Values from experiment

Researchers measured Mn3Al2Si3O12 (Ia-3d, spessartite, garnet, 95 mol% spessartite, 298 K) and found that its density is 4.2 g/cm³.

Researchers measured La6CoGe2S14 (hexagonal, calculated from X-ray cell) and found that its density is 4.6 g/cm³.

Researchers measured SrS and found that its density is 3.7 g/cm³.

When NaAlSiO4 (nepheline, 293 K) is measured, the density is 2.6 g/cm³.

When Th3N4 (R-3m, powder, Al4C3 type, X-ray density, 298 K) is measured, the density is 11 g/cm³.

When Am (α, 293 K) is measured, the density is 14 g/cm³.

When Co2P (theoretical density) is measured, the density is 7.5 g/cm³.

Researchers measured Yb (Im-3m, bcc, high-temperature phase, above 798 C) and found that its density is 6.5 g/cm³.